Reported measurements

| compound | microindentation hardness [kgf/mm²], measured |
|---|---|
| CrSi2 | 1130 |
| V67.5Zr7.5Si25 (Pm-3n, Cr3Si type, solid solution saturated at 800 C) | 1580 |
| Mo2C (polycrystal, load 80-100 g, 10 s; hot-pressed and annealed) | 1640 |
| NbN0.96 (50 g load) | 1396 |
| HfSi2 (Cmcm, C49) | 865 |
| Cr3Si (polycrystal, matrix of porous hot-pressed billet with Cr particles, 150 h milled 6:1, oxygen contaminated) | 1187 |
| SrF2 (Fm-3m, (111) face, fluorite, bulk value) | 154 |
| CuBr | 21 |